According to lab measurements, Fe0.7Mn0.215Al0.075C0.01 (Fm-3m, polycrystal, fcc austenite, 298 K) has a unit cell of a = 3.625 Å.

According to lab measurements, ZnSO4 (zincosite) has a unit cell of a = 8.604 Å, b = 6.746 Å, c = 4.774 Å.

According to lab measurements, MgAl2O4 (Fd-3m, spinel) has a unit cell of a = 8.096 Å.

In the laboratory, PbFe12O19 (P63/mmc, magnetoplumbite, along c, 298 K) shows a unit cell of c = 23 Å.

According to lab measurements, Cu6PbO8 (Fm-3m, murdochite) has a unit cell of a = 9.21 Å.

In the laboratory, CsPbCl3 (cubic perovskite, above 47 C) shows a unit cell of a = 5.599 Å.

In the laboratory, V17Ge31 (modified TiSi2 type) shows a unit cell of a = 5.9 Å, c = 83.67 Å.

In the laboratory, Nb5Si3 (P63/mcm, D8_8) shows a unit cell of a = 7.54 Å, c = 5.249 Å.

According to lab measurements, Bi2O3 (Fm-3m, δ) has a unit cell of a = 5.66 Å.

According to lab measurements, UOCl (P4/nmm, PbFCl type) has a unit cell of a = 4 Å, c = 6.85 Å.

In the laboratory, Fe0.5Cu0.5 (fcc, nanocrystalline metastable alloy) shows a unit cell of a = 3.645 Å.

In the laboratory, CdAl2Se4 (I-4, defect chalcopyrite, 298 K) shows a unit cell of a = 5.73 Å, c = 10.6 Å.

In the laboratory, VP1.7 (synthesised at 35-55 kbar) shows a unit cell of a = 6.324 Å, c = 7.267 Å.

In the laboratory, Mo2N (I41/amd, tetragonal) shows a unit cell of a = 4.21 Å, c = 8.06 Å.

In the laboratory, KScO2 (R-3m, powder, α-NaFeO2 type) shows a unit cell of a = 3.22 Å, c = 18.3 Å.

According to lab measurements, W2C (P-3m1) has a unit cell of a = 2.997 Å, c = 4.728 Å.